In the laboratory, PbF2 (Pnma, PbCl2 type) shows a cohesive energy of 244.2 kcal/mol.
According to lab measurements, Be (heat of atomization at 25 C, 298 K) has a cohesive energy of 77.5 kcal/mol.
In the laboratory, Cu (heat of atomization) shows a cohesive energy of 81.52 kcal/mol.
According to lab measurements, Hf (0 K) has a cohesive energy of 146 kcal/mol.